Ti3GeC2 is a metallic conductor, and has no band gap.

For dicerium tricarbide, the band gap is zero.